Reported measurements

As measured, Cr3C2 is found to have a linear thermal expansion coefficient of 10.4 10⁻⁶/K.

SiO2 (cristobalite, 293 to 473 K) was studied experimentally, and its linear thermal expansion coefficient equals 56 10⁻⁶/K.

As measured, InSb is found to have a linear thermal expansion coefficient of 4.67 10⁻⁶/K.

As measured, Fe (average coefficient, 298 K) is found to have a linear thermal expansion coefficient of 12.3 10⁻⁶/K.

Ir (500 K) was studied experimentally, and its linear thermal expansion coefficient equals 7.2 10⁻⁶/K.

SrO (273 to 1473 K) was studied experimentally, and its linear thermal expansion coefficient equals 13.3 10⁻⁶/K.

As measured, ZnSe (CVD, 273 K) is found to have a linear thermal expansion coefficient of 7.1 10⁻⁶/K.

As measured, Fe (commercial purity, typical value) is found to have a linear thermal expansion coefficient of 12.2 10⁻⁶/K.